{"formula": "Er (P63/mmc, hcp, along a)", "source": "experimental", "Curie-Weiss temperature [K]": 32.5}
{"formula": "U0.70Gd0.30Al2", "source": "experimental", "Curie-Weiss temperature [K]": 27}
{"formula": "Ce (β, fit above 80 K)", "source": "experimental", "Curie-Weiss temperature [K]": -50}
{"formula": "LiMnCrF6 (LiMnGaF6 type, trigonal, 90 to 473 K)", "source": "experimental", "Curie-Weiss temperature [K]": -8}
{"formula": "RuSr2Y1.5Ce0.5Cu2O10 (Ru-1222)", "source": "experimental", "Curie-Weiss temperature [K]": 136}
{"formula": "GdNi2", "source": "experimental", "Curie-Weiss temperature [K]": 78}
{"formula": "Gd3Rh2 (high-temperature phase, unannealed)", "source": "experimental", "Curie-Weiss temperature [K]": 73}
{"formula": "NdMg3 (Fm-3m, BiF3 type, Curie-Weiss fit above 200 K, along [100])", "source": "experimental", "Curie-Weiss temperature [K]": -39.7}
{"formula": "GdCr4Al8 (I4/mmm, ThMn12 type)", "source": "experimental", "Curie-Weiss temperature [K]": -9}
{"formula": "Y2Ir1.8Cr0.2O7 (Fd-3m, pyrochlore)", "source": "experimental", "Curie-Weiss temperature [K]": -140}
{"formula": "Rb2KPdF6", "source": "experimental", "Curie-Weiss temperature [K]": -2}
{"formula": "GdCo2Ge2", "source": "experimental", "Curie-Weiss temperature [K]": -39.5}